By experiment, one obtains for In (rounded value, 298 K) a density of 7.3 g/cm³.